Experimental results

compound, source, unit cell
"TmH3 (P63/mmc, LaF3 type (tysonite))", experimental, "a = 3.6 Å, c = 6.49 Å"
Al10Fe2Ce (orthorhombic), experimental, "a = 8.94 Å, b = 10.22 Å, c = 9.06 Å"
"Zr0.99Nd0.0075Ce0.0025SiO3.99625 (I41/amd, ceramic, zircon)", experimental, "a = 6.6 Å, c = 5.98 Å"
"Dy3Co11B4 (P6/mmm, Ce3Co11B4 type, 298 K)", experimental, c = 9.84 Å
"RbNiF3 (P63/mmc, powder, 6H)", experimental, "a = 5.84 Å, c = 14.31 Å"
"Cr3Ge (Pm-3n, A15)", experimental, a = 4.63 Å
"CuCo2S4 (Fd-3m, powder, carrollite)", experimental, a = 9.48 Å
"UGa2 (P6/mmm, AlB2 type)", experimental, "a = 4.21 Å, c = 4.01 Å"
"Cs2RbPrF7 (cubic, (NH4)3ZrF7 type)", experimental, a = 9.78 Å
Cs3Co(NO2)6 (J2_1 or related), experimental, a = 11.17 Å
MnSiO3 (rhodonite), experimental, c = 6.7 Å
Sn5Br4F6, experimental, "a = 22.56 Å, b = 4.32 Å, c = 14.93 Å"